Q: What activation energy of diffusion has been measured for Ag (for Ag)?
A: 189.1 kJ/mol.

Q: What activation energy of diffusion has been measured for Ni0.738Co0.262 (57Co tracer, for Co, 853 to 1253 K)?
A: 261.7 kJ/mol.

Task: give the experimental result for Cu (for Ga, 1153 to 1351 K).
Answer: activation energy of diffusion 193 kJ/mol

Task: give the experimental result for Al (for U, 798 to 898 K).
Answer: activation energy of diffusion 117 kJ/mol

Task: give the experimental result for SiO2 (amorphous, vitreous silica, molecular diffusion, D = D0 T exp(-Q/RT), for H2).
Answer: activation energy of diffusion 36 kJ/mol

Q: What activation energy of diffusion has been measured for Ni (for Ni)?
A: 279 kJ/mol.

Q: What activation energy of diffusion has been measured for Cu (for V, 955 to 1342 K)?
A: 215 kJ/mol.

Q: What activation energy of diffusion has been measured for Al2O3 (α, Ti-doped, approximate value, for O)?
A: 630 kJ/mol.

Q: What activation energy of diffusion has been measured for Fe0.6Pd0.4 (polycrystal, for Pd, 1373 to 1523 K)?
A: 270.9 kJ/mol.

Task: give the experimental result for Fe (Fm-3m, γ, average of literature values, for N).
Answer: activation energy of diffusion 152.2 kJ/mol

Task: give the experimental result for Fe0.2Pd0.8 (polycrystal, for Pd, 1373 to 1523 K).
Answer: activation energy of diffusion 271.3 kJ/mol

Task: give the experimental result for Mg2SiO4 (olivine, self-diffusion, for Si).
Answer: activation energy of diffusion 380 kJ/mol

Q: What activation energy of diffusion has been measured for PuO2 (self-diffusion, 18O tracer, for O, 953 to 1300 K)?
A: 176.2 kJ/mol.

Task: give the experimental result for Zr (β, low-energy term of two-exponential fit, for Nb, 1155 to 2031 K).
Answer: activation energy of diffusion 117 kJ/mol

Q: What activation energy of diffusion has been measured for W (for Re, 2939 to 3501 K)?
A: 681.6 kJ/mol.

Task: give the experimental result for Ag0.9825Cu0.0175 (for Ag, 1023 to 1123 K).
Answer: activation energy of diffusion 188 kJ/mol

Q: What activation energy of diffusion has been measured for Ti (alpha, for Fe, along c, 877 to 1136 K)?
A: 112 kJ/mol.

Q: What activation energy of diffusion has been measured for Sn (body-centred tetragonal, for Sn, along c, 433 to 501 K)?
A: 107 kJ/mol.

Task: give the experimental result for Pt (second term of two-exponential fit, for Pt, 1523 to 1998 K).
Answer: activation energy of diffusion 365 kJ/mol

Task: give the experimental result for Al (for Cu).
Answer: activation energy of diffusion 125 kJ/mol

Q: What activation energy of diffusion has been measured for Ag0.725Cd0.275 (for Cd, 773 to 1173 K)?
A: 150.5 kJ/mol.

Task: give the experimental result for Ni (polycrystal, for Fe, 1258 to 1578 K).
Answer: activation energy of diffusion 297.7 kJ/mol

Q: What activation energy of diffusion has been measured for Be (P63/mmc, hcp, for Be, in the basal plane)?
A: 157 kJ/mol.

Task: give the experimental result for ZrSiO4 (I41/amd, zircon, dry, for O).
Answer: activation energy of diffusion 448 kJ/mol